## ZnO (typical of high-quality samples, approximate, Hall, 298 K)
Measured results
electron mobility: 200 cm²/(V s)

## GaAs (n-type, Cr-doped, neutron transmutation doped, annealed 800 C, Hall, 300 K)
Measured results
electron mobility: 2250 cm²/(V s)

## NbCoSb (polycrystal, 6.2e+21 carriers per cm³, half-Heusler, n-type, hot pressed at 1050 C, 94% dense, Hall, 298 K)
Measured results
electron mobility: 3.45 cm²/(V s)

## CdS (film, 1e+18 carriers per cm³, In-doped, epitaxial MBE film, Hall)
Measured results
electron mobility: 65 cm²/(V s)

## Si (n-type, neutron-transmutation doped, flux 1e17 cm-2, annealed, Hall)
Measured results
electron mobility: 1780 cm²/(V s)

## ZnO (P63mc, film, 1.3e+20 carriers per cm³, wurtzite, Al-doped)
Measured results
electron mobility: 23.8 cm²/(V s)

## InAs (F-43m, film, 2e+16 carriers per cm³, zincblende, n-type, single-crystal film 6 um thick, 300 K)
Measured results
electron mobility: 20000 cm²/(V s)

## ZnSe (F-43m, zincblende, 298 K)
Measured results
electron mobility: 530 cm²/(V s)